compound & method & Debye temperature [K] \\
\hline
Ba8Ga15.10Si30.90 (powder, type-I clathrate, diffraction) & experiment & 353 \\
Ba8Ni2.9Si43.1 (Pm-3n, clathrate type-I, calorimetric) & experiment & 448 \\